Values from experiment

Task: give the experimental result for MgO (298 K).
Answer: standard entropy 27.41 J/(mol K)

Q: What standard entropy has been measured for PbO (298 K)?
A: 68.7 J/(mol K).

Q: What standard entropy has been measured for FeS (α, 298 K)?
A: 60.29 J/(mol K).

Q: What standard entropy has been measured for NiS (trigonal, 298 K)?
A: 53 J/(mol K).

Task: give the experimental result for Sn (white, 298 K).
Answer: standard entropy 51.54 J/(mol K)

Q: What standard entropy has been measured for TiO2 (298 K)?
A: 50.33 J/(mol K).

Q: What standard entropy has been measured for ZnO (zincite, 298 K)?
A: 43.6 J/(mol K).

Task: give the experimental result for U3As4 (298.15 K).
Answer: standard entropy 309.07 J/(mol K)

Q: What standard entropy has been measured for S (rhombic, 298 K)?
A: 31.88 J/(mol K).

Q: What standard entropy has been measured for Cu (298.15 K)?
A: 33.16 J/(mol K).

Q: What standard entropy has been measured for Sn(OH)4?
A: 121 J/(mol K).

Task: give the experimental result for FeCl2 (298 K).
Answer: standard entropy 120 J/(mol K)

Q: What standard entropy has been measured for Ba (α, 298 K)?
A: 62.4 J/(mol K).

Task: give the experimental result for Fe3C (cementite, 298 K).
Answer: standard entropy 104.6 J/(mol K)

Task: give the experimental result for CdCl2(H2O) (298 K).
Answer: standard entropy 168 J/(mol K)

Q: What standard entropy has been measured for OsS2 (298 K)?
A: 54.392 J/(mol K).

Task: give the experimental result for UO2(NO3)2(H2O)2 (298.15 K).
Answer: standard entropy 327.52 J/(mol K)

Task: give the experimental result for Na2Mg3Al2Si8O22(OH)2 (C2/m, glaucophane, 298 K).
Answer: standard entropy 535 J/(mol K)

Q: What standard entropy has been measured for CsClO3?
A: 156.1 J/(mol K).

Q: What standard entropy has been measured for Ga2S3 (298 K)?
A: 139.75 J/(mol K).

Q: What standard entropy has been measured for MgFe2O4 (298 K)?
A: 123.8 J/(mol K).

Task: give the experimental result for PbO (red, 298 K).
Answer: standard entropy 66.5 J/(mol K)

Q: What standard entropy has been measured for Pd (298 K)?
A: 37.6 J/(mol K).

Q: What standard entropy has been measured for CoF2 (298 K)?
A: 82.4 J/(mol K).